By experiment, one obtains for ZnBr2(H2O)2 (298 K) a standard entropy of 199 J/(mol K).